[measured] CaO (100 K): elastic constant C44 = 75 GPa
[measured] CuCl (cubic, 298 K): elastic constant C44 = 13.6 GPa
[measured] Ag (fcc, adiabatic, 298 K): elastic constant C44 = 45.4 GPa
[measured] Ti0.7163Cr0.2837 (bcc, brine quenched): elastic constant C44 = 47.7 GPa
[measured] Ag (adiabatic, 298 K): elastic constant C44 = 46.1 GPa
[measured] CaF2 (Fm-3m, fluorspar, 298 K): elastic constant C44 = 34.7 GPa
[measured] Y3Fe5O12 (298 K): elastic constant C44 = 76.6 GPa
[measured] Ti (hexagonal, 623 K): elastic constant C44 = 40.3 GPa
[measured] InSb (F-43m, sphalerite, extrapolated to 0 K, 0 K): elastic constant C44 = 31.32 GPa
[measured] V (293 K): elastic constant C44 = 42.5 GPa
[measured] MgAl2O4 (Fd-3m, spinel, natural crystal, adiabatic, before heat treatment, 723 K): elastic constant C44 = 150.3 GPa
[measured] KF (200 K): elastic constant C44 = 12.73 GPa
[measured] PbS (300 K): elastic constant C44 = 24.8 GPa
[measured] KH2PO4 (tetragonal, 273 K): elastic constant C44 = 12.9 GPa
[measured] Bi (80 K): elastic constant C44 = 12.7 GPa
[measured] Mg2GeO4 (Fd-3m, spinel, 298 K): elastic constant C44 = 126 GPa
[measured] Ni3Fe (298 K): elastic constant C44 = 124 GPa
[measured] Ba(NO2)2(H2O) (constant electric field): elastic constant C44 = 11.2 GPa
[measured] Co (P63/mmc, hcp, adiabatic, 298 K): elastic constant C44 = 75.5 GPa
[measured] CdS (P63mc, wurtzite, isothermal): elastic constant C44 = 14.3 GPa
[measured] Ag (Fm-3m, fcc, 298 K): elastic constant C44 = 43.6 GPa
[measured] Al2O3 (300 K): elastic constant C44 = 146.7 GPa
[measured] InAs (F-43m, zincblende, 298 K): elastic constant C44 = 40 GPa
[measured] ZnS (cubic, 300 K): elastic constant C44 = 44.83 GPa